Measured properties

- Mg2GeO4 (olivine, 298 K): density (experimental) 4 g/cm³
- TeO2 (film, anodic passive film on the metal): density (experimental) 5 g/cm³
- Ag2Ba6ZnSn4S16 (cubic, calculated from X-ray cell): density (experimental) 4.4 g/cm³
- Cr3C2 (orthorhombic): density (experimental) 6.7 g/cm³
- PuGa2 (P6/mmm, AlB2 type): density (experimental) 9.8 g/cm³
- MoAl4: density (experimental) 4.3 g/cm³
- Al(PO3)3 (amorphous, melt-quenched glass): density (experimental) 2.6 g/cm³
- Ca2Si (X-ray density): density (experimental) 2.1 g/cm³
- HBO2 (metaborite, cubic): density (experimental) 2.5 g/cm³
- Cs2Ga(H2PO4)(HPO4)2(H3PO4)(H2O)0.5 (tetragonal, X-ray density): density (experimental) 2.6 g/cm³
- Pb4Sb6S13 (robinsonite, monoclinic): density (experimental) 5.7 g/cm³
- Al2O3 (R-3c, ceramic, α, 99.5% purity commercial ceramic, 0% porosity): density (experimental) 3.9 g/cm³
- (NH4)2SO4 (specific gravity 60/60 F, 289 K): density (experimental) 1.8 g/cm³
- BaCO3 (specific gravity 60/60 F, 289 K): density (experimental) 4.3 g/cm³
- CaTiO3 (Pnma, perovskite, 298 K): density (experimental) 4 g/cm³
- TaC: density (experimental) 14 g/cm³
- Be3Al2Si6O18 (beryl, natural gem beryl, specific gravity): density (experimental) 2.7 g/cm³
- RhBi: density (experimental) 13 g/cm³
- Zr(OH)4 (powder, amorphous powder): density (experimental) 3.2 g/cm³
- PbFe2(AsO4)2(OH)2 (carminite, natural mineral, minor P and S): density (experimental) 5.2 g/cm³
- Y2SiO5 (C2/c, monoclinic C2/c): density (experimental) 4.4 g/cm³
- Cu2O (cuprite): density (experimental) 6.1 g/cm³
- XeRuF7 (298 K): density (experimental) 3.8 g/cm³
- Al2O3 (rounded value): density (experimental) 4 g/cm³